{"formula": "As (amorphous, 300 K)", "source": "measured", "work function [eV]": 4.66}
{"formula": "Zr", "source": "measured", "work function [eV]": 3.84}
{"formula": "ZnO ((0001) face, Zn-terminated, low temperature, flat band)", "source": "measured", "work function [eV]": 3.75}
{"formula": "B2O3 (α, hexagonal)", "source": "measured", "work function [eV]": 4.7}
{"formula": "Si ((111) face, 2x1 reconstructed clean surface)", "source": "measured", "work function [eV]": 4.83}
{"formula": "Ni (approximate value, surface cleanliness uncertain)", "source": "measured", "work function [eV]": 4.9}
{"formula": "Ni ((100) face)", "source": "measured", "work function [eV]": 4.89}
{"formula": "CaO (effective thermionic work function at T, 1000 K)", "source": "measured", "work function [eV]": 2.5}
{"formula": "W ((310) face, literature value)", "source": "measured", "work function [eV]": 4.35}
{"formula": "Sn (average of many determinations)", "source": "measured", "work function [eV]": 4.38}
{"formula": "Mo0.35Rh0.65 (P63/mmc, (10-12) face, ε (hcp))", "source": "measured", "work function [eV]": 4.46}
{"formula": "W (polycrystal, approximate, thermionic filament)", "source": "measured", "work function [eV]": 4.5}